Experimental results

[measured] Sr5Bi3 (P63/mcm, Mn5Si3 type, for Sr-Bi): bond length = 3.33 Å
[measured] LaN (for La-N): bond length = 2.63 Å
[measured] P4S4 (α, average P-S bond in cage molecule, for P-S): bond length = 2.108 Å
[measured] CoAs2 (P21/c, arsenopyrite type, for As-As, 298 K): bond length = 2.462 Å
[measured] La0.95Al0.05FeO3 (orthorhombic perovskite, Fe-O2 bond, for Fe-O): bond length = 1.9946 Å
[measured] CeOCl (P4/nmm, PbFCl type, for Ce-O): bond length = 2.375 Å
[measured] AlPO4(H2O)1.5 (Pbca, mean for P(1) tetrahedron, for P-O): bond length = 1.525 Å
[measured] WOCl4 (I4, body-centered tetragonal, for W-Cl): bond length = 2.28 Å
[measured] CaCO3 (Pnma, aragonite, average in carbonate group, for C-O): bond length = 1.282 Å
[measured] BaAl2Si2O8 (celsian, mean of four bonds, tetrahedral Al site 0z00, for Al-O): bond length = 1.719 Å
[measured] Li2Se (antifluorite, for Li-Se): bond length = 2.6 Å
[measured] Li13Sn5 (P-3m1, for Sn-Sn): bond length = 2.87 Å